{"formula": "Sn (I41/amd, β, 293 K)", "source": "measured", "density [g/cm³]": 7.28}
{"formula": "PbFe4As10O22 (P-1, ludlockite, measured specific gravity)", "source": "measured", "density [g/cm³]": 4.4}